Reported measurements

- B2O3 (298 K): formation enthalpy (experimental) -1280 kJ/mol
- Ir2S3 (298 K): formation enthalpy (experimental) -244 kJ/mol
- Ni3S2 (from rhombic sulfur, 298 K): formation enthalpy (experimental) -199 kJ/mol
- NaNO3 (298 K): formation enthalpy (experimental) -467 kJ/mol
- MnCO3: formation enthalpy (experimental) -892 kJ/mol
- NbI5 (298 K): formation enthalpy (experimental) -269 kJ/mol
- AgF2 (α): formation enthalpy (experimental) -365 kJ/mol
- Ag3AsO4: formation enthalpy (experimental) -635 kJ/mol
- NiS (trigonal, 298 K): formation enthalpy (experimental) -83 kJ/mol
- CdCl2(NH3): formation enthalpy (experimental) -511 kJ/mol
- Eu2O3 (Ia-3, cubic D5_3, 298.15 K): formation enthalpy (experimental) -1660 kJ/mol
- Pb3O4: formation enthalpy (experimental) -732 kJ/mol
- ZrB2 (hexagonal, 298 K): formation enthalpy (experimental) -324 kJ/mol
- CaF2 (Fm-3m, fluorite, 298 K): formation enthalpy (experimental) -1220 kJ/mol
- CaO (lime, 298 K): formation enthalpy (experimental) -635 kJ/mol
- S4N4 (relative to amorphous sulphur and N2 gas): formation enthalpy (experimental) 460 kJ/mol
- BeO (298 K): formation enthalpy (experimental) -608 kJ/mol
- BeSO4(H2O)4 (298 K): formation enthalpy (experimental) -2410 kJ/mol
- SiO2 (quartz, 298 K): formation enthalpy (experimental) -912 kJ/mol
- UO3 (gamma, 298.15 K): formation enthalpy (experimental) -1220 kJ/mol
- Al4C3 (298 K): formation enthalpy (experimental) -209 kJ/mol
- Ni(OH)2: formation enthalpy (experimental) -544 kJ/mol
- Co2SiO4 (298 K): formation enthalpy (experimental) -1400 kJ/mol
- Mn2B (tetragonal, 298 K): formation enthalpy (experimental) -92 kJ/mol
- PbO (yellow orthorhombic): formation enthalpy (experimental) -218 kJ/mol
- Mg(OH)2 (P-3m1, brucite, assessed for consistency with phase equilibria, 298 K): formation enthalpy (experimental) -926 kJ/mol
- MoO2Br2: formation enthalpy (experimental) -636 kJ/mol
- UAl3 (Pm-3m, L12, 298 K): formation enthalpy (experimental) -108 kJ/mol
- Sb2O3 (α, orthorhombic): formation enthalpy (experimental) -709 kJ/mol
- TiO2 (P42/mnm, rutile, 298 K): formation enthalpy (experimental) -932 kJ/mol
- NaI: formation enthalpy (experimental) -286 kJ/mol
- KMg3AlSi3O10F2 (fluorphlogopite, disordered, 298.15 K): formation enthalpy (experimental) -6360 kJ/mol